Reported measurements

Experiments find that RuSe2 (298 K) has a heat capacity of 69.87 J/(mol K).
Experiments find that ZrO2 (ceramic) has a heat capacity of 49.2 J/(mol K).
Experiments find that K (solid) has a heat capacity of 30.5 J/(mol K).
Experiments find that Eu (298.15 K) has a heat capacity of 27.6 J/(mol K).
Experiments find that SrS (99.16% pure, 0.83% SrSO4, 298.15 K) has a heat capacity of 48.7 J/(mol K).
Experiments find that SnO (tetragonal, 298 K) has a heat capacity of 44.31 J/(mol K).
Experiments find that Zn (mean over range, 273 to 373 K) has a heat capacity of 25.8 J/(mol K).
Experiments find that BaCl2 (α, 298 K) has a heat capacity of 75.3 J/(mol K).